Values from experiment

- SiO2 (quartz, magnitude, sign printed as ±): piezoelectric coefficient d11 (lab-measured) 2.31 pC/N